composition	formation enthalpy (experimental) [kJ/mol]
SiO2 (298 K)	-910.44
N2O5 (solid, 298 K)	-41.9
Ag2SeO4	-420.69
EuS (298 K)	-418.4
IrO2 (298 K)	-241.5
FeF2 (tetragonal, 298 K)	-707.1
BN (P63/mmc, hexagonal (h-BN), 298 K)	-251
LiH (cubic, 298 K)	-90.7